| composition | heat capacity [J/(mol K)], measured |
|---|---|
| BeO (ceramic, 99.5% purity) | 26.2 |